Table 3. Band gap of some solids
Material	E_g (eV)
Nb3Be	0
niobium(V) oxide	3.4
BaNbO2N	1.7
Nb2Pt	0